Laboratory data

Researchers measured Li (standard enthalpy of atomization at 298 K, 298 K) and found that its cohesive energy is 161 kJ/mol.
Researchers measured (NH4)2Cr2O7 (298 K) and found that its cohesive energy is 7030.7 kJ/mol.
When Os (atomization enthalpy at 298 K, not 0 K, 298 K) is measured, the cohesive energy is 787 kJ/mol.
When P (standard enthalpy of atomization) is measured, the cohesive energy is 316.5 kJ/mol.
When Pt (Fm-3m, fcc, heat of sublimation) is measured, the cohesive energy is 565.3 kJ/mol.
When Ti (heat of sublimation at 298 K, 298 K) is measured, the cohesive energy is 473 kJ/mol.
When Zn (heat of sublimation) is measured, the cohesive energy is 130.5 kJ/mol.
Researchers measured Pt (sublimation enthalpy to atoms at 298 K, 298 K) and found that its cohesive energy is 565.7 kJ/mol.
Researchers measured Yb (0 K) and found that its cohesive energy is 153 kJ/mol.
When Ba (atomisation enthalpy at 298 K, from the element's standard state, 298 K) is measured, the cohesive energy is 177.8 kJ/mol.
When Mg (sublimation enthalpy) is measured, the cohesive energy is 147.7 kJ/mol.
Researchers measured Ru (standard enthalpy of atomisation) and found that its cohesive energy is 640 kJ/mol.
Researchers measured Bi (sublimation enthalpy, 298 K) and found that its cohesive energy is 209.2 kJ/mol.
When Al (standard enthalpy of atomisation from the element's standard state, not 0 K energy) is measured, the cohesive energy is 330 kJ/mol.
When Os (enthalpy of atomization from standard state, 298 K) is measured, the cohesive energy is 789 kJ/mol.
Researchers measured Na (sublimation enthalpy at 25 C, 298 K) and found that its cohesive energy is 108 kJ/mol.
When Ga (heat of atomization) is measured, the cohesive energy is 276 kJ/mol.
When Na (sublimation energy) is measured, the cohesive energy is 107 kJ/mol.
When Ti (atomisation enthalpy) is measured, the cohesive energy is 470 kJ/mol.
When Sr (standard enthalpy of atomization) is measured, the cohesive energy is 163.6 kJ/mol.
When Be (enthalpy of formation of gaseous atoms at 298 K, 298 K) is measured, the cohesive energy is 321 kJ/mol.
When Na (standard enthalpy of atomization at 298 K, 298 K) is measured, the cohesive energy is 107.3 kJ/mol.
When Zn (heat of atomization) is measured, the cohesive energy is 130.73 kJ/mol.
When Ne (solid, approximate, latent heat of melting plus vaporization) is measured, the cohesive energy is 2.1 kJ/mol.